- CsNO3 (273 K): density (experimental) 3.6524 g/cm³
- SnSe (Pnma): density (experimental) 6.179 g/cm³
- Pr(OH)3: density (experimental) 4.69 g/cm³
- Tl2Te3 (Cc, monoclinic, X-ray density): density (experimental) 7.988 g/cm³
- CaFe(AsO2)(AsSbO5) (stenhuggarite, tetragonal): density (experimental) 4.63 g/cm³
- HoB4: density (experimental) 6.87 g/cm³
- MnFe2O4 (jacobsite, spinel): density (experimental) 5.1 g/cm³
- Pb3Ge(SO4)2(OH)6(H2O)3 (fleischerite, calculated from X-ray cell): density (experimental) 4.59 g/cm³
- SiC (β, whiskers): density (experimental) 3.17 g/cm³
- Na3Li3Al2F12 (cryolithionite, 298 K): density (experimental) 2.77 g/cm³
- AgCl: density (experimental) 5.6 g/cm³
- CaMn(CO3)2 (R-3, kutnahorite): density (experimental) 3.1 g/cm³
- Na12Mg7(SO4)13(H2O)15 (loeweite): density (experimental) 2.374 g/cm³
- Na3.40Ca2.60AlSb4 (hexagonal, calculated from X-ray cell, 200 K): density (experimental) 3.5 g/cm³
- Ca1.55Eu0.45MnO4 (orthorhombic): density (experimental) 4.97 g/cm³
- RbZn4Ga5S12 (hexagonal setting, rhombohedral, calculated from X-ray cell): density (experimental) 3.785 g/cm³
- V3B4: density (experimental) 5.427 g/cm³
- Cu5FeS4 (Pbca, bornite, calculated from X-ray cell): density (experimental) 5.09 g/cm³
- La2S3 (hexagonal, 284 K): density (experimental) 4.91 g/cm³
- ZnS (sphalerite, 298 K): density (experimental) 4.088 g/cm³
- WCl4 (298 K): density (experimental) 4.624 g/cm³
- Cr (given as specific gravity): density (experimental) 7.19 g/cm³
- NH4V(SO4)2(H2O)12 (298 K): density (experimental) 1.687 g/cm³
- Cu1.94Mg1.06Ba6Sn4S16 (cubic, calculated from X-ray cell): density (experimental) 4.215 g/cm³